Reported measurements

Sn (white tin (tetragonal)) by measurement -> unit cell a = 5.82 Å, c = 3.16 Å
Fe35Cr13Ni3Ti7 (I-43m, chi, alpha-Mn type, approximate composition) by measurement -> unit cell a = 8.838 Å
Cu1.96S (djurleite, 298 K) by measurement -> unit cell a = 26.897 Å, b = 15.745 Å, c = 13.565 Å
BaFBr (P4/nmm, PbFCl type) by measurement -> unit cell a = 4.508 Å, c = 7.441 Å
Hf (P63/mmc, hcp (A3 type)) by measurement -> unit cell a = 3.186 Å, c = 5.037 Å
(UO2)H(PO3)3 (monoclinic P21/b, P21/b setting, unique axis c) by measurement -> unit cell a = 9.811 Å, b = 20.814 Å, c = 8.695 Å
Fe3Sb2 (hexagonal) by measurement -> unit cell a = 4.118 Å, c = 5.18 Å
Rh(NH3)5Cl3 by measurement -> unit cell b = 10.46 Å
NpFe2Si2 (I4/mmm, ThCr2Si2 type) by measurement -> unit cell a = 3.87 Å
WS2 by measurement -> unit cell c = 12.35 Å
SiC (α) by measurement -> unit cell a = 3.074 Å
BAsO4 (H0_7 type) by measurement -> unit cell a = 4.468 Å, c = 6.81 Å
Ag2CdGeS4 (orthorhombic, Pna2_1) by measurement -> unit cell a = 13.742 Å, b = 8.037 Å, c = 6.591 Å
Cu2GeS3 (low-temperature phase, 298 K) by measurement -> unit cell a = 5.327 Å, c = 5.215 Å
CuTe2Cl (monoclinic) by measurement -> unit cell a = 8.207 Å, b = 4.935 Å, c = 15.279 Å
Mn2GeO4 (δ, Sr2PbO4 type, quenched from high pressure) by measurement -> unit cell a = 5.262 Å, b = 9.274 Å, c = 2.954 Å
PuRhGa5 (P4/mmm, HoCoGa5 type) by measurement -> unit cell a = 4.301 Å, c = 6.856 Å
ScSbO4 (P42/mnm, rutile type) by measurement -> unit cell a = 4.705 Å, c = 3.17 Å
BeCu (γ′, tetragonal, intermediate phase during precipitation) by measurement -> unit cell a = 2.79 Å, c = 2.54 Å
C (P63/mmc, hexagonal diamond, extrapolated to ambient from high-pressure data) by measurement -> unit cell a = 2.513 Å, c = 4.171 Å
TlF (orthorhombic (B24)) by measurement -> unit cell a = 5.495 Å, b = 6.08 Å, c = 5.18 Å
LiB3O5 by measurement -> unit cell c = 5.17 Å
BaSnO3 (Pm-3m, cubic perovskite, La-doped) by measurement -> unit cell a = 4.115 Å
Na4P4O8S4(H2O)6 by measurement -> unit cell a = 8.815 Å, b = 9.313 Å, c = 14.259 Å